Measured properties

According to lab measurements, GdFeB4 (Pbam, YCrB4 type, fit above 77 K; possible magnetic impurities) has a Curie-Weiss temperature of -46 K. According to lab measurements, UOSe (Curie-Weiss fit above 300 K) has a Curie-Weiss temperature of -120 K. According to lab measurements, Na4Ir3O8 (hyper-kagome) has a Curie-Weiss temperature of -650 K. According to lab measurements, PrSn3 (Pm-3m, cubic) has a Curie-Weiss temperature of -8 K. In the laboratory, RbNiF3 shows a Curie-Weiss temperature of -130 K. In the laboratory, Y2Mn2O7 (Fd-3m, pyrochlore) shows a Curie-Weiss temperature of 42 K. In the laboratory, CeCu2In (Fm-3m, L2_1 (Heusler)) shows a Curie-Weiss temperature of -30 K. In the laboratory, NiMnGaO4 (spinel) shows a Curie-Weiss temperature of -150 K.